Values from experiment

When Bi0.33Pb0.47Ba0.2Fe0.33Ti0.47Zr0.2O3 (ceramic, perovskite) is measured, the piezoelectric coefficient d33 is 270 pC/N.

When PbMg0.193Nb0.387Ti0.42O3 (tetragonal, single-domain, 298 K) is measured, the piezoelectric coefficient d33 is 260 pC/N.